Experimental results

When PbWO4 is measured, the pressure derivative of the bulk modulus is 8. When ZnS is measured, the pressure derivative of the bulk modulus is 4.4.